Pu0.981Ga0.019 (δ (fcc), correlated Debye, Pu-Pu pairs, in mixed α'-δ sample) by measurement -> Debye temperature 120 K
Ag2S (Im-3m, β) by measurement -> Debye temperature 160 K
MgO (elastic, 1800 K) by measurement -> Debye temperature 811 K
CsCl (Pm-3m, CsCl type, 298 K) by measurement -> Debye temperature 176 K
Cu (from data between half the Debye temperature and the Debye temperature, calorimetric) by measurement -> Debye temperature 320 K
Ti3GeC2 (312 MAX phase, calorimetric) by measurement -> Debye temperature 670 K
Pb (fit where heat capacity is half the Dulong-Petit value, calorimetric) by measurement -> Debye temperature 88 K
Hg (solid, solid mercury, calorimetric) by measurement -> Debye temperature 97 K
Hg (solid, low temperature, calorimetric) by measurement -> Debye temperature 69 K
Na (at T about half the Debye temperature, calorimetric) by measurement -> Debye temperature 160 K
TiO2 (approximate) by measurement -> Debye temperature 758 K
Mo (from heat capacity near T = half theta, calorimetric) by measurement -> Debye temperature 375 K
Mo (fit where heat capacity is half the Dulong-Petit value, calorimetric) by measurement -> Debye temperature 380 K
Ag (low-temperature limit T to 0, from elastic data, elastic) by measurement -> Debye temperature 226 K
Al (RRR 30000, Bloch-Gruneisen fit, resistivity) by measurement -> Debye temperature 408 K
Pb (fit to 10-300 K data, corrected from isotope to natural element) by measurement -> Debye temperature 104 K
SnTe (Fm-3m, NaCl structure, from room-temperature elastic constants, elastic) by measurement -> Debye temperature 170 K
CaF2 (calorimetric) by measurement -> Debye temperature 470 K
Hg2Pt (tetragonal) by measurement -> Debye temperature 167 K
Cu (calorimetric) by measurement -> Debye temperature 335 K
B (from heat capacity near T = half theta, calorimetric) by measurement -> Debye temperature 1220 K
I2 (fit at T near theta/2, calorimetric) by measurement -> Debye temperature 105 K
Rb (low temperature limit) by measurement -> Debye temperature 56 K
Al (low-temperature limit, calorimetric) by measurement -> Debye temperature 418 K